Reported measurements

| composition | melting point [°C], experimental |
|---|---|
| YC2 (CaC2 type) | 2300 |
| Rb2ZrF6 (incongruent) | 590 |